Reported measurements

Q: What saturation magnetisation has been measured for Sm3Fe5O12 (Ia-3d, garnet, 293 K)?
A: 0.16 T.

Task: give the experimental result for Fe2.35Ti0.65O4 (titanomagnetite).
Answer: saturation magnetisation 0.138 T

Q: What saturation magnetisation has been measured for Fe (purified, 99.95% Fe, annealed sheet)?
A: 2.15 T.

Q: What saturation magnetisation has been measured for Co (P63/mmc, hcp, spontaneous, 300 K)?
A: 1.78 T.

Task: give the experimental result for Ho3Fe5O12 (Ia-3d, garnet, 300 K).
Answer: saturation magnetisation 0.078 T

Q: What saturation magnetisation has been measured for Fe (low-carbon iron, 0.03 wt% C, annealed, 298 K)?
A: 2.15 T.

Task: give the experimental result for TbFeO3 (orthorhombic distorted perovskite, weak ferromagnetism of canted antiferromagnet, along c).
Answer: saturation magnetisation 0.0137 T

Task: give the experimental result for BaFe12O19 (P63/mmc, M structure (magnetoplumbite), 293 K).
Answer: saturation magnetisation 0.463 T

Q: What saturation magnetisation has been measured for Fe0.717Al0.283 (nominal 16% Al by weight, quenched from 600 C)?
A: 0.8 T.

Task: give the experimental result for Er (extrapolated to 0 K, 0 K).
Answer: saturation magnetisation 3.035 T

Q: What saturation magnetisation has been measured for Mg0.5Mn0.51Zn0.42Fe1.57O4 (195 K)?
A: 0.455 T.

Q: What saturation magnetisation has been measured for Fe0.802Al0.198 (polycrystal, saturation induction Bs, slowly cooled from 750 C, 298 K)?
A: 1.648 T.

Q: What saturation magnetisation has been measured for MgFe2O4 (Fd-3m, inverse spinel, 298 K)?
A: 0.226 T.

Task: give the experimental result for Co (hexagonal, 298 K).
Answer: saturation magnetisation 1.81 T

Q: What saturation magnetisation has been measured for Mn3Ga (I4/mmm, film, D0_22, film on Pt)?
A: 0.138 T.

Q: What saturation magnetisation has been measured for Fe0.56Ni0.44 (45% Ni permalloy, taken as weight percent)?
A: 1.6 T.

Task: give the experimental result for Y1.52Gd0.86Yb0.62Fe4.11Ga0.89O12 (film).
Answer: saturation magnetisation 0.015 T

Q: What saturation magnetisation has been measured for Sm2Fe17N3 (rhombohedral)?
A: 1.54 T.

Q: What saturation magnetisation has been measured for (MnO)0.055(MgO)0.5(Fe2O3)0.444 (ceramic, sintered sphere, extrapolated to infinite field, 298 K)?
A: 0.2545 T.

Q: What saturation magnetisation has been measured for Co3Pt (chemically ordered)?
A: 1.382 T.

Q: What saturation magnetisation has been measured for Fe (film, 100 nm film, in saturation)?
A: 2.145 T.

Task: give the experimental result for Co0.765Cr0.235 (film).
Answer: saturation magnetisation 0.377 T

Task: give the experimental result for BaSc0.4Fe11.6O19 (film, 2 um film on sapphire, lower than expected for bulk, 298 K).
Answer: saturation magnetisation 0.37 T

Task: give the experimental result for GdFe2 (amorphous, 300 K).
Answer: saturation magnetisation 0.475 T